By experiment, one obtains for Cr2O3 (R-3c, corundum, from 111Cd probe) a Néel temperature of 307 K.
Measurements on La0.33Sr0.67FeO3 (approximate, coincides with charge ordering) yield a Néel temperature of 207 K.
By experiment, one obtains for Ca2ErRuO6 (double perovskite) a Néel temperature of 16 K.
By experiment, one obtains for Co3O4 (normal spinel) a Néel temperature of 30 K.